compound	unit cell (experimental)
Mn (P4132, β)	a = 6.314 Å
Hg2P2Se6 (monoclinic)	c = 13.64 Å